Laboratory data

| composition | monoclinic angle β [°], lab-measured |
|---|---|
| MnEr4S7 | 105 |
| Sm2WO6 | 111 |